Ge (moderately dislocated (~10^3 cm-2), high-purity, grown under hydrogen in SiO2 crucible, for Cu, 673 K) by measurement -> solid solubility 8.2e+11 per cm³
Si (interstitial oxygen, from Arrhenius fit to measured data, for O, 1123 K) by measurement -> solid solubility 1.35e+16 per cm³
Si (for B, 1673 K) by measurement -> solid solubility 5e+20 per cm³
SiC (4H, maximum, approximate, for N) by measurement -> solid solubility 5e+20 per cm³
Si (at the melting point, approximate, for O) by measurement -> solid solubility 2e+18 per cm³
Si (for Sb, 1423 K) by measurement -> solid solubility 4.5e+19 per cm³
Si (for Al, 1373 to 1423 K) by measurement -> solid solubility 2e+19 per cm³
Si (for Os, 1533 K) by measurement -> solid solubility 3.2e+16 per cm³
Si (maximum equilibrium (retrograde) solubility, for B) by measurement -> solid solubility 6e+20 per cm³
Si (maximum, for Cu, 1573 K) by measurement -> solid solubility 1.5e+18 per cm³
SiC (growth on (000-1) face, for Ga, 2573 K) by measurement -> solid solubility 7e+18 per cm³
Si (equilibrium solubility limit, for In) by measurement -> solid solubility 8e+17 per cm³
Si (maximum, for Pd) by measurement -> solid solubility 3e+16 per cm³
SiC (growth on (000-1) face, for B, 2073 K) by measurement -> solid solubility 4e+19 per cm³
Si (for Bi, 1573 K) by measurement -> solid solubility 8e+17 per cm³
Si (maximum, for B) by measurement -> solid solubility 5e+20 per cm³